Laboratory data

NiTe (NiAs type, for Ni-Te) by measurement -> bond length 2.65 Å
Cu3TaS4 (for Ta-S) by measurement -> bond length 2.26 Å
Ba1.14Mo8O16 (triclinic, Mo(2)-O(1), distorted clusters, for Mo-O) by measurement -> bond length 2.051 Å
Y (P63/mmc, hcp, for Y-Y) by measurement -> bond length 3.6 Å